Task: give the experimental result for Y3Fe5O12 (Ia-3d, garnet, dodecahedral c site, longer of two distances, for Y-O).
Answer: bond length 2.43 Å

Q: What bond length has been measured for MoO3(H2O)2 (monoclinic, shortest (terminal) of six Mo-O distances, average over Mo sites, for Mo-O)?
A: 1.69 Å.